CeTm3S6 (monoclinic) by measurement -> unit cell a = 10.9 Å, b = 11.2 Å, c = 3.94 Å
Rb3UF7 (Fm-3m, cubic) by measurement -> unit cell a = 9.567 Å
Lu2Fe17 (P63/mmc, powder, Th2Ni17 type, 293 K) by measurement -> unit cell a = 8.379 Å, c = 8.291 Å
Rb2Cd2(SO4)3 (P213, langbeinite) by measurement -> unit cell a = 10.382 Å